As measured, GaAs (acceptor, Co3+/Co2+, for Co) is found to have a defect level above the valence band of 0.16 eV.
As measured, CdTe (deep double acceptor, for Cd vacancy) is found to have a defect level above the valence band of 0.47 eV.
Si (acceptor, for Tl) was studied experimentally, and its defect level above the valence band equals 0.246 eV.
As measured, GaN (acceptor, Fe3+/2+ transition, for Fe) is found to have a defect level above the valence band of 2.863 eV.